With a band gap of about 4.9 eV, Yb2O3 is a wide-gap material.

CuYO2 has a band gap of around 3.5 eV.